Measured properties

## Pr (293 K)
Measured results
transverse speed of sound: 1.4 km/s

## NaBrO3 (along [100], 298 K)
Measured results
transverse speed of sound: 2.1 km/s

## H2O (polycrystal, ice, natural ice sheet, field measurement, 244.75 K)
Measured results
transverse speed of sound: 1.9 km/s

## SiO2 (quartz, slowest shear wave, along [100])
Measured results
transverse speed of sound: 3.4 km/s

## Ta2O5 (film, textured sputtered film)
Measured results
transverse speed of sound: 2.6 km/s

## Mg0.85Fe0.15SiO3 (orthopyroxene, displacement along [0-11], along [011])
Measured results
transverse speed of sound: 4.5 km/s

## AgCl (Fm-3m, rock salt, Hill average of single-crystal constants, 300 K)
Measured results
transverse speed of sound: 1.2 km/s

## SiO2 (amorphous, 298 K)
Measured results
transverse speed of sound: 3.8 km/s

## H2O (ice Ih, polarised perpendicular to c, in the basal plane, 257 K)
Measured results
transverse speed of sound: 1.9 km/s

## SiO2 (α-quartz)
Measured results
transverse speed of sound: 3.9 km/s

## InAs (F-43m, 2.4e+17 carriers per cm³, zincblende, n-type, polarised along [001], along [110], 300 K)
Measured results
transverse speed of sound: 2.6 km/s

## As2S3 (amorphous, 290 K)
Measured results
transverse speed of sound: 1.5 km/s

## (Mn0.06Fe0.74Mg0.13Ca0.07)3Al2Si3O12 (Ia-3d, garnet, displacement along [001], along [110])
Measured results
transverse speed of sound: 4.7 km/s

## LiF (along [100], 293 K)
Measured results
transverse speed of sound: 4.9 km/s

## Si (long-wavelength limit, along [100])
Measured results
transverse speed of sound: 5.9 km/s

## Mg2SiO4 (forsterite)
Measured results
transverse speed of sound: 5 km/s

## MgO(Al2O3)3.5 (spinel, polarised along [1-10], along [110], 293 K)
Measured results
transverse speed of sound: 4.5 km/s

## Mg0.75Fe0.36Al1.90O4 (Fd-3m, spinel, displacement [001], along [110])
Measured results
transverse speed of sound: 6.1 km/s

## CaO (isotropic average from elastic moduli, 600 K)
Measured results
transverse speed of sound: 4.8 km/s

## Ni (cubic, 0 K)
Measured results
transverse speed of sound: 3.2 km/s

## Na0.44Ca0.56Al1.56Si2.44O8 (plagioclase, displacement along [001], along [110])
Measured results
transverse speed of sound: 3 km/s

## Sm0.4Gd0.6FeO3 (10 MHz shear wave, 298 K)
Measured results
transverse speed of sound: 3.9 km/s

## LiIO3 (hexagonal, along c, 293 K)
Measured results
transverse speed of sound: 2 km/s

## Al1.28Cr0.72O3 (R-3c, polycrystal, α-corundum structure)
Measured results
transverse speed of sound: 5.8 km/s

## NaCl (rock salt)
Measured results
transverse speed of sound: 2.7 km/s

## Be (polycrystal, 300 K)
Measured results
transverse speed of sound: 8.8 km/s

## CaCO3 (R-3c, calcite, Hill average from measured single-crystal stiffnesses, 298 K)
Measured results
transverse speed of sound: 3.4 km/s

## Al2O3 (corundum)
Measured results
transverse speed of sound: 6.7 km/s

## KI (Fm-3m, polycrystal, NaCl structure, derived from elastic constants and density, VRH average)
Measured results
transverse speed of sound: 1.4 km/s

## Mg2SiO4 (Pnma, olivine, Hill average from single-crystal elastic constants, 298 K)
Measured results
transverse speed of sound: 5 km/s

## BaF2 (along [111], 298 K)
Measured results
transverse speed of sound: 2.3 km/s

## LiCl (Fm-3m, polycrystal, NaCl structure, derived from elastic constants and density, VRH average)
Measured results
transverse speed of sound: 3.1 km/s